## FeSi2 (powder, gas-atomised single-phase powder, given as Hv)
Experimental results
nanoindentation hardness: 1100 kgf/mm²